Mg2(PO4)(OH) (holtedahlite) | experimental | unit cell a = 11.186 Å, c = 4.977 Å
Yb (Im-3m, β (bcc), high-temperature phase, stable above 1005 K) | experimental | unit cell a = 4.44 Å
CoSbS (marcasite type, ordered, mineral costibite, 298 K) | experimental | unit cell a = 4.873 Å
RbAgGaF6 (CsAgFeF6 type) | experimental | unit cell a = 7.153 Å, b = 7.419 Å, c = 10.25 Å
LiPb (Pm-3m, CsCl type) | experimental | unit cell a = 3.52 Å
Gd (296 K) | experimental | unit cell a = 3.631 Å
Ni2P (hexagonal) | experimental | unit cell a = 5.862 Å, c = 3.367 Å
In2B(PO4)3 (hexagonal) | experimental | unit cell a = 8.17 Å, c = 7.737 Å
HfNi (CrB type, 298 K) | experimental | unit cell a = 3.219 Å, b = 9.791 Å, c = 4.124 Å
HoBa2Cu3O7 (film, epitaxial (001) MOCVD film on LaAlO3, oxygen annealed) | experimental | unit cell c = 11.69 Å
HfB2 (P6/mmm, C32) | experimental | unit cell a = 3.14 Å, c = 3.47 Å
MoPt2 (η, orthorhombic) | experimental | unit cell a = 2.758 Å, b = 8.27 Å, c = 3.94 Å